Reported measurements

formula, source, Debye temperature [K]
"Mn (from low-temperature T^3 heat capacity, calorimetric)", lab-measured, 410